| formula | unit cell, measured |
|---|---|
| AgTl3Te2 | a = 11.02 Å, b = 7.427 Å, c = 9.888 Å |
| Ga7Ge3Te11 (orthorhombic) | a = 38.903 Å, b = 4.088 Å, c = 15.373 Å |
| Ca(UO2)2(SiO3)2(OH)2(H2O)5 (beta-uranophane) | a = 6.64 Å, b = 15.55 Å, c = 14.01 Å |
| NiFeAlO4 (Fd-3m, spinel) | a = 8.195 Å |
| YbFeB4 (YCrB4 type, 298 K) | b = 11.304 Å |
| NaFePO4 | a = 10.406 Å, b = 6.219 Å, c = 4.947 Å |
| Cr (Im-3m, bcc (α), iodide-process sample, not very pure, 143 K) | a = 2.876 Å |
| K2SrFe(NO2)6 (J2_1 or related type) | a = 10.32 Å |
| (S8)2SnI4 (orthorhombic) | a = 20.89 Å, b = 21.81 Å, c = 11.4 Å |
| (NH4)3WO3F3 (Fm-3m, cubic Fm-3m) | a = 9.153 Å |
| K0.17Ca0.42Co(H2O)2(BP2O8)(H2O) (hexagonal) | a = 9.472 Å, c = 15.872 Å |
| Bi2Sr2CaCu2O8 (tetragonal) | a = 3.812 Å, c = 30.66 Å |
| HgBa2CaCu2O6 (P4/mmm, Hg-1212) | c = 12.657 Å |
| ZnTe (300 K) | a = 6.09 Å |
| Cu0.5Fe1.5RhS4 (spinel) | a = 9.8 Å |
| DyCo1.2Ga0.8 (P63/mmc, MgZn2 type) | a = 5.227 Å, c = 8.463 Å |
| NbP (β) | a = 3.34 Å, c = 11.408 Å |
| CsCr0.96Al0.04F4 (P-62m, powder, 298 K) | a = 9.601 Å, c = 3.836 Å |
| ZnNa3P3O10(H2O)12 | a = 15.03 Å, b = 9.241 Å, c = 14.7 Å |
| Cr(PO3)3 (C form) | a = 10.525 Å, b = 18.997 Å, c = 9.349 Å |
| Hg2SnSe4 (I-4, thiogallate (defect chalcopyrite)) | a = 5.78 Å |
| Sm3InN (cubic) | a = 4.908 Å |
| Hg0.8W0.2Ba2CuO4.4 | a = 3.871 Å, c = 9.416 Å |
| UAl2Si2 (Pm-3m, AuCu3 type, partly disordered, different sample) | a = 4.176 Å |